Some typical values of the band-gap energy are 0 eV for LaPd₂As₂ and 0 eV for GeLaPt.